Reported measurements

Q: What density has been measured for Sc2O3 (cubic, theoretical density)?
A: 3.841 g/cm³.

Q: What density has been measured for LiFePO4?
A: 3.5 g/cm³.